Measured properties

HgV2O6 (α) was studied experimentally, and its unit cell equals a = 9.58 Å, b = 3.64 Å, c = 6.66 Å. CoS (P63/mmc, NiAs type, basal-plane metal-metal distance) was studied experimentally, and its unit cell equals a = 3.36 Å. As measured, MnS2 (Pa-3, C2 (pyrite type)) is found to have a unit cell of a = 6.11 Å. Bi2SrNaNb2TaO12 (I4/mmm) was studied experimentally, and its unit cell equals a = 3.9 Å, c = 32.84 Å.